{"formula": "BaZr0.30Ti0.70O3 (film, perovskite, at 100 kHz, zero field, polycrystalline film on Pt/Ti/SiO2/Si, 293 K)", "source": "experimental", "static permittivity": 485}
{"formula": "PbZr0.52Ti0.48O3 (bulk, epsilon11, at 1 kHz, in the basal plane)", "source": "experimental", "static permittivity": 1180}
{"formula": "Fe3O4 (magnetite, 298 K)", "source": "experimental", "static permittivity": 20}
{"formula": "RbF (Fm-3m, NaCl structure, 200 K)", "source": "experimental", "static permittivity": 6.32}
{"formula": "La3Ga5.5Ta0.5O14 (langatate, along c)", "source": "experimental", "static permittivity": 78.95}
{"formula": "BaTiO3 (film, coevaporated, 18% loss at 1 kHz)", "source": "experimental", "static permittivity": 130}
{"formula": "BaTiO3 (tetragonal, along c, 298 K)", "source": "experimental", "static permittivity": 160}
{"formula": "NaCl (Fm-3m, rocksalt, at 1 kHz)", "source": "experimental", "static permittivity": 5.9}